Reported measurements

Experiment gives Pb5(AsO4)3Cl a melting point of 1140 °C.
Experiment gives Pb3SO6 (congruent) a melting point of 961 °C.
Experiments find that Cr2FeO4 (cubic) has a melting point of 2180 °C.
Experiment gives NbC0.86 a melting point of 3500 °C.
Experiments find that P2O5 (α) has a melting point of 572 °C.
Experiment gives CdSe (under 0.41 atm vapour pressure) a melting point of 1239 °C.
Experiments find that LiF (99.99% purity) has a melting point of 844.8 °C.
Experiments find that NH4H2PO4 (tetragonal) has a melting point of 190 °C.
Experiment gives Be (β bcc) a melting point of 1290 °C.
Experiment gives K3Er(SO4)3 (incongruent) a melting point of 930 °C.
Experiments find that MgFe2O4 (Fd-3m, spinel, approximate) has a melting point of 1750 °C.
Experiment gives V (Im-3m, bcc) a melting point of 1929 °C.
Experiment gives N2H5ClO4(H2O)0.5 (solid) a melting point of 85 °C.
Experiments find that MnSiO3 (rhodonite, incongruent, to tridymite and liquid) has a melting point of 1291 °C.
Experiment gives EuGa4 (incongruent) a melting point of 970 °C.
Experiments find that Ga6Sm (incongruent) has a melting point of 439 °C.
Experiment gives Cs11O3 (incongruent) a melting point of 52.5 °C.
Experiment gives SrO (cubic) a melting point of 2532 °C.
Experiments find that NiS2 (vaesite, congruent) has a melting point of 1007 °C.
Experiment gives SnTe (rock salt) a melting point of 804 °C.
Experiments find that NaOH(H2O)1 (congruent) has a melting point of 64.3 °C.
Experiments find that CsI has a melting point of 624 °C.
Experiment gives CrO3 (melt decomposes) a melting point of 197 °C.
Experiments find that GaYb has a melting point of 895 °C.